Reported measurements

Tl2O3 (298 K) by measurement -> heat capacity 108 J/(mol K)
Al (room temperature or 0-100 C mean) by measurement -> heat capacity 24.2 J/(mol K)
Ag2S (α, 298 K) by measurement -> heat capacity 76.53 J/(mol K)
Al (polycrystal, 99% pure, mean specific heat) by measurement -> heat capacity 24.2 J/(mol K)